Laboratory data

Experiments find that FeS (troilite) has a formation enthalpy of -100.4 kJ/mol.